Experimental results

compound, source, magnetic order
"LaCr0.5Fe0.5O3 (perovskite, disordered solid solution)", measured, antiferromagnetic
GdNi, measured, ferromagnetic
"Fe1.67Sn (P63/mmc, B8_2)", measured, ferromagnetic
Cr (bcc), measured, antiferromagnetic